Measured properties

By experiment, one obtains for In0.53Ga0.47As a static permittivity of 13.77.